Experimental results

By experiment, one obtains for Ba2NaNb5O15 a ferroelectric Curie temperature of 855 K.

Measurements on KNbO3 yield a ferroelectric Curie temperature of 705 K.

Measurements on Bi2NiMnO6 (distorted double perovskite, synthesised at 6 GPa) yield a ferroelectric Curie temperature of 485 K.

Measurements on Sr0.25Ba0.75Nb2O6 yield a ferroelectric Curie temperature of 469 K.

Measurements on Li0.08Na0.92NbO3 (ceramic, on heating) yield a ferroelectric Curie temperature of 620 K.

By experiment, one obtains for Ba2NaNb2.5Ta2.5O15 (tungsten bronze) a ferroelectric Curie temperature of 400 K.

Measurements on Sr0.9893Ca0.0107TiO3 (smeared transition, temperature of permittivity maximum) yield a ferroelectric Curie temperature of 26 K.

By experiment, one obtains for KTa0.98Nb0.02O3 (approximate value) a ferroelectric Curie temperature of 28 K.